Measured properties

composition	thermal conductivity (experimental) [W/(m K)]
Gd (291 K)	9.1
Ru (polycrystal, 600 K)	105
Al0.99258Mn0.00742 (at solidus, along solidification direction, 932 K)	178
RbBr (Fm-3m, rocksalt, 105 K)	12.2
ZrBe13 (polycrystal, 1366 K)	36.3
GaAs	48
Mg (99.8% pure, 298 K)	154
PbMoO4 (scheelite, 298 K)	1.5
SiO2 (quartz, in the basal plane, 573 K)	3.51
Ba8Ga16Ge30 (clathrate, 300 K)	1.8
KI (83 K)	12.7
Mg2Al4Si5O18 (ceramic, cordierite, bulk density 2.3 g/cm3, 0-1% water absorption, 1073 K)	2.3
AlN (ceramic, hot pressed, 2% porosity, 473 K)	29
Ni3Al (1000 K)	36.12
ZrSiO4 (ceramic, zircon)	6.92
Fe (473 K)	61
B (polycrystal, 293 K)	28.6
TiN (293 K)	28.9
CaO (Fm-3m, rocksalt, 450 K)	18
SiC (ceramic, hot-pressed)	90
Cu (573 K)	367
Ir (77 K)	230
Au (Fm-3m, 500 K)	309
KAlSi3O8 (orthoclase, 295 K)	2.32